CaF2 by measurement -> melting point 1386 °C
TiF3 by measurement -> melting point 1230 °C